{"formula": "Si3N4 (ceramic, hot-pressed at 1700 C, mostly β with some α, glassy grain boundary phase)", "source": "measured", "Poisson's ratio": 0.28}
{"formula": "Ag (Fm-3m, fcc)", "source": "measured", "Poisson's ratio": 0.38}
{"formula": "CaAl4O7 (monoclinic)", "source": "measured", "Poisson's ratio": 0.25}
{"formula": "SrO (Hill average of single-crystal elastic constants, 240 K)", "source": "measured", "Poisson's ratio": 0.21}
{"formula": "Pb (commercially pure, approximate)", "source": "measured", "Poisson's ratio": 0.43}
{"formula": "ZrO2 (ceramic, engineering ceramic)", "source": "measured", "Poisson's ratio": 0.31}
{"formula": "Mg2SiO4 (Pnma, olivine, Hill average from single-crystal elastic constants, 298 K)", "source": "measured", "Poisson's ratio": 0.24}
{"formula": "HfN (cubic)", "source": "measured", "Poisson's ratio": 0.25}
{"formula": "Al23O27N5 (ceramic, γ-AlON)", "source": "measured", "Poisson's ratio": 0.24}
{"formula": "Ni (polycrystal, magnetically biased, constant flux density B)", "source": "measured", "Poisson's ratio": 0.3}
{"formula": "Pd (Fm-3m, fcc)", "source": "measured", "Poisson's ratio": 0.375}
{"formula": "Al2O3 (ceramic, 99% alumina)", "source": "measured", "Poisson's ratio": 0.2}